- RbI (full width at half maximum): valence band width (lab-measured) 2.1 eV
- K (occupied s band): valence band width (lab-measured) 1.4 eV
- Ge (Γ1 to spin-orbit-averaged valence band top, 300 K): valence band width (lab-measured) 12.6 eV
- Mg: valence band width (lab-measured) 6.5 eV